Reported measurements

Experiment gives VS (P63/mmc, NiAs type, for V-S) a bond length of 2.4 Å.